Laboratory data

As measured, Ba3ZnNb2O9 (ceramic, complex perovskite, at microwave frequency) is found to have a static permittivity of 40.
KH2PO4 (constant strain (clamped), along c) was studied experimentally, and its static permittivity equals 20.
As measured, SrF2 is found to have a static permittivity of 6.2.
BaCoF4 (at 100 MHz, along a, 298 K) was studied experimentally, and its static permittivity equals 10.
As measured, NiSO4(H2O)6 (along a, 298 K) is found to have a static permittivity of 6.2.
As measured, Nd0.5Na0.5TiO3 (ceramic, microwave frequency) is found to have a static permittivity of 98.
C (Fd-3m, diamond, type IIa, 300 K) was studied experimentally, and its static permittivity equals 5.9.
SiO2 (amorphous, fused quartz, at 10 GHz, 298 K) was studied experimentally, and its static permittivity equals 3.8.
La0.6Y1.4O3 (film, hexagonal, approximate, annealed at 600 C, 298 K) was studied experimentally, and its static permittivity equals 26.
As measured, BeO (ceramic, at 1 MHz, 94% dense) is found to have a static permittivity of 6.7.
Al2O3 (ceramic, 99.9% pure, at 1 kHz) was studied experimentally, and its static permittivity equals 10.
As measured, LiF (Fm-3m, NaCl structure, 350 K) is found to have a static permittivity of 9.1.
LiTaO3 (trigonal, along a, 298 K) was studied experimentally, and its static permittivity equals 51.
Al2O3 (amorphous, film, plasma-deposited at 480 C, at 1 MHz) was studied experimentally, and its static permittivity equals 8.3.
As measured, SiO2 (amorphous, fused silica, 50 Hz to 100 MHz, 293 to 423 K) is found to have a static permittivity of 3.8.
Ca0.7Y0.3Ti0.7Al0.3O3 (ceramic, microwave frequency) was studied experimentally, and its static permittivity equals 38.